Values from experiment

| compound | magnetic order, lab-measured |
|---|---|
| HoIn3 (Pm-3m, AuCu3 type) | antiferromagnetic |
| SrFeO3 (helical) | antiferromagnetic |
| Rh0.6Ni1.4MnSn (Fm-3m, L2_1 Heusler) | ferromagnetic |
| MnTe2 (cubic) | antiferromagnetic |
| V5O9 | antiferromagnetic |
| Fe20Ni60B19P1 (amorphous) | ferromagnetic |
| SrFe12O19 (M-type, magnetoplumbite) | ferrimagnetic |
| Er2Ba4Cu7O14.9 (powder, quasi long-range order of Er moments) | antiferromagnetic |
| KFeS2 (linear chain antiferromagnet) | antiferromagnetic |
| NdBi (Fm-3m) | antiferromagnetic |
| EuMnO3 (A-type with weak ferromagnetic canting) | antiferromagnetic |
| ZnV2O4 (spinel, tetragonal, collinear) | antiferromagnetic |